When NaHSO4(H2O) (matteuccite) is measured, the monoclinic angle β is 117.49 °.